Laboratory data

According to lab measurements, NdTiO3 (orthorhombic perovskite) has a unit cell of a = 5.482 Å, c = 7.728 Å.

According to lab measurements, NiMgZn (cubic) has a unit cell of a = 6.974 Å.

In the laboratory, Zr (α hexagonal) shows a unit cell of a = 3.226 Å.

In the laboratory, RbFe3(SO4)2(OH)6 (rubidium jarosite, synthetic) shows a unit cell of a = 7.32 Å.

According to lab measurements, Ca4Al2SO10(H2O)12 (R-3, AFm (monosulphate)) has a unit cell of a = 5.76 Å, c = 26.79 Å.

In the laboratory, RuTe2 (marcasite, 77 K) shows a unit cell of a = 5.271 Å, b = 6.387 Å, c = 4.038 Å.

According to lab measurements, TiAu4 (I4/m, NiMo4 type) has a unit cell of c = 3.976 Å.

According to lab measurements, Ag7TaS6 (F-43m, argyrodite-type, phase I (cubic), 298 K) has a unit cell of a = 10.5 Å.

According to lab measurements, CaMo6S8 (R-3, rhombohedral, hexagonal axes) has a unit cell of a = 9.19 Å, c = 11.29 Å.

In the laboratory, Ta2N (hexagonal, at 33.3 at.% N) shows a unit cell of a = 3.048 Å, c = 4.919 Å.

According to lab measurements, Sm0.5Ca0.5Mn0.95Co0.05O3 (powder, orthorhombic perovskite, 298 K) has a unit cell of a = 5.423 Å, b = 7.568 Å, c = 5.365 Å.

In the laboratory, Zn0.96V0.04O (powder, wurtzite) shows a unit cell of c = 5.188 Å.

In the laboratory, Ba0.6K0.4BiO3 (powder, cubic perovskite) shows a unit cell of a = 4.293 Å.

In the laboratory, K6Sn2Se7 (monoclinic) shows a unit cell of a = 17.052 Å, b = 12.328 Å, c = 19.709 Å.

In the laboratory, K2NbCl6 (Fm-3m, K2PtCl6 type) shows a unit cell of a = 9.96 Å.

In the laboratory, Dy (orthorhombic, low-temperature phase, stable below 86 K) shows a unit cell of a = 3.595 Å, b = 6.183 Å, c = 5.677 Å.

In the laboratory, Cu3PS4 shows a unit cell of c = 6.072 Å.

In the laboratory, Be (Im-3m, β, bcc, 1543 K) shows a unit cell of a = 2.55 Å.

According to lab measurements, Pr0.67Ba0.22Sr0.11Mn0.95Fe0.05O3 (powder, orthorhombic perovskite, Pnma, 298 K) has a unit cell of a = 5.519 Å, b = 7.745 Å, c = 5.484 Å.

In the laboratory, UO2F2 (R-3m, UO2F2 type) shows a unit cell of c = 15.692 Å.

According to lab measurements, In2BaO4 (tetragonal) has a unit cell of a = 8.247 Å, c = 8.17 Å.

According to lab measurements, B4C (polycrystal, fibers made from carbon fiber, average of several samples) has a unit cell of a = 5.596 Å, c = 12.07 Å.

According to lab measurements, InSb (F-43m, zincblende) has a unit cell of a = 6.465 Å.

In the laboratory, Zn(CN)2 (P-43m, C3, cubic) shows a unit cell of a = 5.89 Å.